Laboratory data

Q: What exciton binding energy has been measured for BN (hBN)?
A: 149 meV.